Experimental results

- Si3N4 (ceramic, sintered 1900 °C, annealed 1400 °C, MgSiN2 + Y2O3 additives, 298 K): thermal conductivity (measured) 105 W/(m K)
- Sn (298 K): thermal conductivity (measured) 61 W/(m K)
- LiInS2 (along b): thermal conductivity (measured) 6.2 W/(m K)
- Al (unreinforced metal): thermal conductivity (measured) 221 W/(m K)
- In7SbTe6 (5e+18 carriers per cm³, lattice part): thermal conductivity (measured) 3.6 W/(m K)
- C (graphite, 293 K): thermal conductivity (measured) 168 W/(m K)
- Ta (298 K): thermal conductivity (measured) 58.4 W/(m K)
- As2Te3 (298 K): thermal conductivity (measured) 2.5 W/(m K)